Task: give the experimental result for Cu0.9555Sn0.0445 (polycrystal, 8 wt% Sn).
Answer: resistivity 13 μΩ cm

Q: What resistivity has been measured for Fe (298 K)?
A: 10.6 μΩ cm.

Q: What resistivity has been measured for Pu (β, temperature not stated; high-temperature phases above room temperature)?
A: 117 μΩ cm.

Task: give the experimental result for Fe (pure iron thermocouple extension wire, 293 K).
Answer: resistivity 11 μΩ cm

Q: What resistivity has been measured for Co77Ni13Fe9B1 (film, fcc, electroless-deposited)?
A: 40 μΩ cm.

Task: give the experimental result for Cu0.892Mn0.108 (293 K).
Answer: resistivity 35.2 μΩ cm

Task: give the experimental result for Au0.153Pd0.847 (polycrystal, 400 K).
Answer: resistivity 23.19 μΩ cm

Q: What resistivity has been measured for La (P63/mmc, hcp)?
A: 59 μΩ cm.